Values from experiment

Task: give the experimental result for Al2O3 (ceramic, at 1 MHz, 99.5% Al2O3 ceramic, 298 K).
Answer: static permittivity 9.7

Q: What static permittivity has been measured for Ca5Co4(VO4)6 (ceramic, microwave frequency, sintered at 875 C)?
A: 10.1.

Q: What static permittivity has been measured for SiO2 (amorphous, fused silica, microwave substrate)?
A: 3.78.

Task: give the experimental result for LaScO3 (amorphous, film, thin film on Si).
Answer: static permittivity 28